By experiment, one obtains for TiC0.5N0.5 (liquidus maximum of solid solution) a melting point of 3180 °C. By experiment, one obtains for NbTe (hexagonal) a melting point of 1650 °C.